{"formula": "Mg (enthalpy of atomization at room temperature, 298 K)", "source": "experimental", "cohesive energy [kJ/mol]": 146}
{"formula": "B (enthalpy of atomisation at 298 K, not 0 K, 298 K)", "source": "experimental", "cohesive energy [kJ/mol]": 565}
{"formula": "Pd (heat of sublimation at 25 C, 298 K)", "source": "experimental", "cohesive energy [kJ/mol]": 390}
{"formula": "Sb", "source": "experimental", "cohesive energy [kJ/mol]": 264.4}
{"formula": "Tl (enthalpy of atomisation at 298 K, not 0 K, 298 K)", "source": "experimental", "cohesive energy [kJ/mol]": 182.2}
{"formula": "TaC (Fm-3m, B1)", "source": "experimental", "cohesive energy [kJ/mol]": 1635}
{"formula": "Na (enthalpy of sublimation at 298 K, 298 K)", "source": "experimental", "cohesive energy [kJ/mol]": 107}
{"formula": "Pd (atomization enthalpy at 25 C, 298 K)", "source": "experimental", "cohesive energy [kJ/mol]": 376.6}